Values from experiment

compound, source, unit cell
Mn2SiS4 (orthorhombic), experimental, c = 5.928 Å
"Rh0.5Cr0.5 (ε hcp, quenched from 900 C)", experimental, "a = 2.665 Å, c = 4.27 Å"
"V0.985Al0.015O2 (M2, 323 K)", experimental, "a = 9.06 Å, b = 5.8 Å, c = 4.522 Å"
"Cs (Im-3m, bcc, 100 K)", experimental, a = 6.05 Å
"YNiB4 (I4/mmm, 298 K)", experimental, "a = 7.535 Å, c = 8.526 Å"
Al3.08GeO6.62 (mullite), experimental, "a = 7.65 Å, b = 7.779 Å, c = 2.925 Å"
NaAlSiO4 (nepheline type), experimental, "a = 9.98 Å, c = 8.44 Å"
PuVO3 (GdFeO3 type), experimental, "a = 5.48 Å, b = 5.61 Å, c = 7.78 Å"